In the laboratory, Bi3.75Nd0.25Ti3O12 (ceramic) shows a static permittivity of 128.
According to lab measurements, CaCO3 (aragonite, natural crystal, Herrengrund, newer method, along a) has a static permittivity of 9.8.
According to lab measurements, GaAs (298 K) has a static permittivity of 13.6.
According to lab measurements, Al2SiO4F2 (topaz, at 75 cm wavelength, along c) has a static permittivity of 6.3.
According to lab measurements, TiO2 (P42/mnm, rutile, approximate value, 298 K) has a static permittivity of 110.
According to lab measurements, SrTiO3 (film, thin film by excimer laser deposition, 298 K) has a static permittivity of 140.
In the laboratory, (PbFe0.5Nb0.5O3)0.61(PbFe0.6667W0.3333O3)0.34(PbMg0.3333Nb0.6667O3)0.05 (ceramic, perovskite, 298 K) shows a static permittivity of 11820.
According to lab measurements, La2S3 (at 1 kHz) has a static permittivity of 19.6.
In the laboratory, Ba3ZnTa2O9 (ceramic, sintered at 1350 C) shows a static permittivity of 28.
In the laboratory, GaSe (in the basal plane) shows a static permittivity of 10.6.
In the laboratory, KGaGe3O8 (ceramic, microwave frequency) shows a static permittivity of 6.2.
According to lab measurements, Sm2Ba0.25Sr0.75ZnO5 (ceramic, microwave frequency) has a static permittivity of 25.1.
According to lab measurements, KTa0.6Nb0.4O3 (ceramic, relaxor-like, zero bias field, 298 K) has a static permittivity of 1700.
In the laboratory, Ta2O5 (film, grown by anodic oxidation) shows a static permittivity of 27.
According to lab measurements, Bi2Se3 (free-carrier (Drude) part separated, in the basal plane, 298 K) has a static permittivity of 96.
According to lab measurements, K0.8Na0.2NbO3 (orthorhombic, [001]c-poled multidomain, free (constant stress), along [100]) has a static permittivity of 390.
In the laboratory, NaI (at 1 kHz, 293 K) shows a static permittivity of 7.3.
According to lab measurements, Pb(Zr0.4Ti0.4Zn0.02613Ni0.00653Li0.0105Mn0.02Nb0.12315Sb0.01368)O3 (ceramic, constant stress, poled, sintered 1200 C) has a static permittivity of 739.
According to lab measurements, SrLa4Ti4O15 (P-3m1, ceramic, at 6.87 GHz, 98.9% dense) has a static permittivity of 43.7.
According to lab measurements, CeO2 (Fm-3m, ceramic, cubic, at microwave frequency) has a static permittivity of 23.
According to lab measurements, Bi1.5ZnNb1.5O7 (Fd-3m, ceramic, cubic pyrochlore, 298 K) has a static permittivity of 160.
In the laboratory, Ge (at 0.1 GHz) shows a static permittivity of 16.
According to lab measurements, HgIn2Te4 (I-42m, defect stannite, along c, 300 K) has a static permittivity of 9.64.
In the laboratory, LiF shows a static permittivity of 8.96.
In the laboratory, ZnSnP2 (I-42d, chalcopyrite, 300 K) shows a static permittivity of 10.
In the laboratory, ZrO2 (film, sputtered at room temperature, 200-300 nm thick) shows a static permittivity of 25.
According to lab measurements, MgAl2O4 (Fd-3m, ceramic, spinel, at 1 MHz) has a static permittivity of 8.2.
In the laboratory, Ge (Fd-3m, diamond) shows a static permittivity of 15.4.
In the laboratory, Si3N4 (amorphous, at 1 MHz, 300 K) shows a static permittivity of 8.
According to lab measurements, LiTaO3 (at 10 kHz, sample with Curie point 618 C, 723 K) has a static permittivity of 300.
In the laboratory, BaTiO3 (tetragonal, along c, 298 K) shows a static permittivity of 168.
In the laboratory, Pb(Mg0.3333Nb0.6667)0.67Ti0.33O3 (free (constant stress), small signal, poled, in the basal plane) shows a static permittivity of 1600.